Researchers measured AlN (ceramic, circuit-board substrate) and found that its linear thermal expansion coefficient is 4.5 10⁻⁶/K.
When Al2O3 (R-3c, α (corundum), in the basal plane, 273 to 1400 K) is measured, the linear thermal expansion coefficient is 7.96 10⁻⁶/K.
When Ti5Si3 (hexagonal) is measured, the linear thermal expansion coefficient is 11 10⁻⁶/K.
When ZrB2 (ceramic, hot-pressed, some anisotropy, 293 to 2273 K) is measured, the linear thermal expansion coefficient is 8.3 10⁻⁶/K.
Researchers measured Sb (rhombohedral, 298 K) and found that its linear thermal expansion coefficient is 9 10⁻⁶/K.
Researchers measured Si3N4 (ceramic, hot isostatically pressed, 4 wt% yttria additive, 298 to 1273 K) and found that its linear thermal expansion coefficient is 3.9 10⁻⁶/K.
Researchers measured Cr (bcc, 293 to 313 K) and found that its linear thermal expansion coefficient is 6.5 10⁻⁶/K.
When Ca (Fm-3m, fcc, 293 to 373 K) is measured, the linear thermal expansion coefficient is 23 10⁻⁶/K.
When Mn0.810Ni0.190 (well-annealed alloy, 150 K) is measured, the linear thermal expansion coefficient is 20.7 10⁻⁶/K.
When Al2O3 (ceramic, 99.7% pure, 298 to 573 K) is measured, the linear thermal expansion coefficient is 6.5 10⁻⁶/K.
Researchers measured SiO2 (α-quartz, along c) and found that its linear thermal expansion coefficient is 6.88 10⁻⁶/K.
When Th0.9Nd0.1O1.95 (293 to 1473 K) is measured, the linear thermal expansion coefficient is 10.6 10⁻⁶/K.
Researchers measured Cu (electrolytic tough pitch, commercial purity, 298 K) and found that its linear thermal expansion coefficient is 17 10⁻⁶/K.
When Pb (approximate, 293 K) is measured, the linear thermal expansion coefficient is 29 10⁻⁶/K.
When UN (Fm-3m, rock-salt, 1273 K) is measured, the linear thermal expansion coefficient is 8.9 10⁻⁶/K.
Researchers measured Th0.821Sm0.179O1.9105 (mean, solid solution, 298 to 2000 K) and found that its linear thermal expansion coefficient is 10.47 10⁻⁶/K.